Laboratory data

## Ba(Tb0.5Nb0.5)O3 (ceramic, perovskite, at microwave frequencies)
Experimental results
static permittivity: 39

## LiNbO3 (effective value for high-frequency thickness-mode transducer, along c)
Experimental results
static permittivity: 29

## LaAlO3 (film, effective value, epitaxial film on SrTiO3-buffered Si(001))
Experimental results
static permittivity: 24

## BaZrO3 (ceramic, at 9 GHz, about 98% dense, salt flux powder sintered at 1400 C)
Experimental results
static permittivity: 37.26

## PbNb2O6 (ceramic, orthorhombic K-tungsten bronze, poled, free (constant stress), parallel to poling axis)
Experimental results
static permittivity: 225

## BaSO4 (barite, along principal axis 3)
Experimental results
static permittivity: 7.6

## La0.7Ti0.9Al0.1O3 (ceramic, at microwave frequency)
Experimental results
static permittivity: 63

## SiO2 (amorphous, film, gate dielectric, approximate)
Experimental results
static permittivity: 3.9

## Al2O3 (ceramic, 99% alumina, high frequency, 298 K)
Experimental results
static permittivity: 9.9

## PbZr0.25Ti0.75O3 (film, sputtered, (111) textured, on Pt/Si)
Experimental results
static permittivity: 300

## S (orthorhombic, at 75 cm wavelength, along b)
Experimental results
static permittivity: 3.85

## Al2O3 (sapphire, microwave, approximate, in the basal plane)
Experimental results
static permittivity: 9.6